Laboratory data

- ZrBe13: superconducting temperature (experimental) 1.3 K
- V3Si (before shock processing): superconducting temperature (experimental) 16.4 K
- Sn (tetragonal (white)): superconducting temperature (experimental) 3.69 K
- Cr3Ru (Pm-3n, A15, annealed): superconducting temperature (experimental) 2.15 K